SrC2 (I4/mmm) | experimental | density 3.2 g/cm³
BeAlSiO4(OH) (P21/c, euclase, calculated from X-ray cell) | experimental | density 3.115 g/cm³
Eu2Ge2Se7 | experimental | density 5.25 g/cm³
Ce6Ga3.33S14 (Ce6Al3.33S14 type) | experimental | density 4.77 g/cm³
Cs (4 K) | experimental | density 2.001 g/cm³
Ni0.776Fe0.224 (nominal 78.5% Ni by weight, quenched from 600 C) | experimental | density 8.6 g/cm³
TiO2 (brookite) | experimental | density 4.1 g/cm³
Cr7C3 (hexagonal) | experimental | density 6.92 g/cm³